Values from experiment

composition, source, unit cell
CsCdGdSe3 (153 K), measured, "a = 4.278 Å, b = 15.832 Å, c = 11.155 Å"
Cu5(SiO3)4(OH)2 (shattuckite), measured, "a = 9.885 Å, b = 19.832 Å, c = 5.383 Å"
"(SnS)1.20TiS2 (triclinic misfit layer, TiS2 sublattice of misfit compound)", measured, "a = 3.412 Å, b = 5.835 Å, c = 23.289 Å"
ZrI2 (orthorhombic), measured, "a = 3.744 Å, b = 6.831 Å, c = 14.886 Å"
Cu8Si8O22(OH)4(H2O) (planchéite), measured, "b = 19.043 Å, c = 5.269 Å"
"HUO2PO4(H2O)4 (P4/ncc, tetragonal)", measured, "a = 6.995 Å, c = 17.491 Å"
"CuBr2 (CuBr2 type, monoclinic)", measured, "a = 7.18 Å, b = 3.46 Å, c = 7.14 Å"
"Cs3TbF7 (cubic, (NH4)3ZrF7 type)", measured, a = 9.89 Å
"Na3K(AlSiO4)4 (P63, nepheline)", measured, "a = 10.01 Å, c = 8.41 Å"
Ba2SnTe5 (orthorhombic), measured, "a = 6.825 Å, b = 24.476 Å, c = 6.889 Å"
Ba3Tm4O9 (R3), measured, "a = 6.056 Å, c = 24.957 Å"
KY(WO4)2, measured, "a = 8.05 Å, b = 10.35 Å, c = 7.54 Å"
UO2 (cF12), measured, a = 5.47 Å
Cu5Zn8 (γ-brass), measured, a = 8.84 Å
"GeI4 (Pa-3, cubic, SnI4 type)", measured, a = 12.04 Å
LiOH (P4/nmm), measured, "a = 3.553 Å, c = 4.348 Å"